Reported measurements

CdTe (donor, extrapolated to infinite dilution, for Al) | measured | defect level below the conduction band 0.014 eV
Si (acceptor, Gibbs free energy of ionisation, mean of nine samples, for Au, 250 K) | measured | defect level below the conduction band 0.479 eV
GaAs (film, electron trap, epitaxial n-type, for Ni-related complex) | measured | defect level below the conduction band 0.39 eV
Si (Fd-3m, diamond, shallow donor, for Sb) | measured | defect level below the conduction band 0.043 eV